Measured properties

Re (heat of atomization at 25 C, 298 K) by measurement -> cohesive energy 186 kcal/mol